{"formula": "Mg2Sn (300 K)", "source": "measured", "unit cell": "a = 6.76 Å"}
{"formula": "Ba2In2O5 (Pm-3m, cubic perovskite, high-temperature phase, above about 1040 C)", "source": "measured", "unit cell": "a = 4.27 Å"}
{"formula": "Ca5Si6O16(OH)2(H2O)7 (plombierite (tobermorite 14A) MDO2, B11b setting, unique axis c, gamma 123.25 deg)", "source": "measured", "unit cell": "a = 6.74 Å, b = 7.42 Å, c = 27.99 Å"}
{"formula": "Cs2MnGe3S8 (monoclinic)", "source": "measured", "unit cell": "a = 7.37 Å, b = 17.11 Å, c = 12.65 Å"}